compound, source, refractive index
Ca12Al14O33 (at 589 nm), lab-measured, 1.608
"C (at 589 nm, graphite)", lab-measured, 2.5
InSb (region of no absorption), lab-measured, 3.96
"NaCl (Fm-3m, at 2000 nm, rock salt)", lab-measured, 1.525
"CaB2Si2O8 (at 583 nm, danburite, least principal value)", lab-measured, 1.63
"Ge25Se65Te10 (amorphous, at 1500 nm)", lab-measured, 2.5
"Na2Ca5(SO4)6(H2O)3 (at 589 nm, greatest principal value)", lab-measured, 1.567
"Te (at 28000 nm, in the basal plane, 293 K)", lab-measured, 4.71
"LiTaO3 (at 550 nm, wavelength approximate, along c)", lab-measured, 2.18
"Ni(OH)2 (P-3m1, at 589 nm, theophrastite, approximate, in the basal plane)", lab-measured, 1.759
"KNO3 (at 589 nm, nitre, middle principal value)", lab-measured, 1.5046
"K2Si2O5 (at 589 nm, greatest principal value)", lab-measured, 1.513